{"formula": "Pb0.9(La0.5Fe0.5)0.1(Zr0.65Ti0.35)0.975O3 (at 10 kHz, 298 K)", "source": "experimental", "static permittivity": 1008}
{"formula": "SiO2 (amorphous, fused silica, microwave substrate)", "source": "experimental", "static permittivity": 3.8}
{"formula": "EuF2 (Fm-3m, fluorite)", "source": "experimental", "static permittivity": 7}
{"formula": "BiB3O6 (α, eps22 component, constant stress, along b, 298 K)", "source": "experimental", "static permittivity": 8.4}
{"formula": "BaNd2Ti5O14 (ceramic, at 2 GHz)", "source": "experimental", "static permittivity": 89}
{"formula": "HfO2 (film, 20.2 nm O2/He plasma-deposited film on untreated Si, annealed 600 C, includes any interfacial layer)", "source": "experimental", "static permittivity": 15.1}
{"formula": "CaTiO3 (Pnma, ceramic, microwave frequency)", "source": "experimental", "static permittivity": 162}
{"formula": "CaCO3 (aragonite, along c, 298 K)", "source": "experimental", "static permittivity": 7}